Laboratory data

[experimental] In (bct, 300 K): elastic constant C12 = 40.06 GPa
[experimental] Y (P63/mmc, hcp, 350 K): elastic constant C12 = 28.5 GPa
[experimental] MnF2 (P42/mnm, rutile): elastic constant C12 = 81.6 GPa
[experimental] Fe2SiO4 (400 K): elastic constant C12 = 93.4 GPa
[experimental] BaF2 (Fm-3m, fluorite, adiabatic, 295 K): elastic constant C12 = 38.54 GPa
[experimental] V3Ge (Pm-3n, A15, 298 K): elastic constant C12 = 108.2 GPa
[experimental] Pd (adiabatic, 300 K): elastic constant C12 = 176.1 GPa
[experimental] SrTiO3 (cubic): elastic constant C12 = 105 GPa
[experimental] GaSb (F-43m, cubic ZnS structure): elastic constant C12 = 40.3 GPa
[experimental] Al2O3 (sapphire, synthetic sapphire, 293 K): elastic constant C12 = 163.6 GPa
[experimental] BaF2 (adiabatic, 300 K): elastic constant C12 = 40 GPa
[experimental] CdS (greenockite): elastic constant C12 = 55.4 GPa
[experimental] SrO (240 K): elastic constant C12 = 42.5 GPa
[experimental] Zn (298 K): elastic constant C12 = 34.2 GPa
[experimental] RbCl (222 K): elastic constant C12 = 5.94 GPa
[experimental] RbF (300 K): elastic constant C12 = 13.95 GPa